compound & method & refractive index \\
\hline
NaYSiO4 (at 589 nm, middle principal value) & experiment & 1.832 \\
Mg2Cl(OH)3(H2O)4 (at 589 nm, korshunovskite, least principal value) & experiment & 1.516 \\